Reported measurements

SiC (P63mc, 4H) | experimental | electron mass 0.37 m_e
Ge (Fd-3m, diamond, transverse, 30 to 100 K) | experimental | electron mass 0.081 m_e
InAs0.25Sb0.75 (film, 1.8e+18 carriers per cm³, heavily doped, vapor deposited, 300 K) | experimental | electron mass 0.027 m_e
Si (cyclotron mass, valleys with long axis at 0 degrees, along [100]) | experimental | electron mass 0.19 m_e
GaAs (band-edge, low-temperature limit, 0 K) | experimental | electron mass 0.067 m_e
PbTe (conductivity mass, band edge, from mt and ml, 4 K) | experimental | electron mass 0.034 m_e
CdTe (n-type, heavily doped) | experimental | electron mass 0.11 m_e
Si (density-of-states, single valley average) | experimental | electron mass 0.32 m_e
Ge (transverse, 20 K) | experimental | electron mass 0.079 m_e
Si (298 K) | experimental | electron mass 1.1 m_e
Ba8Ga16Si30 (density-of-states, single parabolic band analysis, approximate, 298 K) | experimental | electron mass 2 m_e
InSb (band edge) | experimental | electron mass 0.014 m_e
Si (conductivity (mobility) mass) | experimental | electron mass 0.27 m_e
SiC (film, 3C, density-of-states per valley, from measured transverse and longitudinal masses) | experimental | electron mass 0.34 m_e
(Cd0.7Zn0.3)3As2 (1.8e+18 carriers per cm³, cyclotron mass at Fermi level, zero-field value, degenerate n-type) | experimental | electron mass 0.044 m_e
SiC (3C, conductivity) | experimental | electron mass 0.32 m_e
InAs (F-43m, zincblende, 300 K) | experimental | electron mass 0.02 m_e
ZnSe (polaron mass) | experimental | electron mass 0.14 m_e
Ge (band curvature, longitudinal, 298 K) | experimental | electron mass 1.6 m_e
GaN (P63mc, wurtzite, at band edge) | experimental | electron mass 0.2 m_e
SiC (4H, transverse) | experimental | electron mass 0.42 m_e
Ge (Faraday rotation mass at indirect minimum, 300 K) | experimental | electron mass 0.14 m_e
Ge (transverse, 4.2 K) | experimental | electron mass 0.077 m_e
AlAs (F-43m, zincblende, X valley, longitudinal, 300 K) | experimental | electron mass 1.1 m_e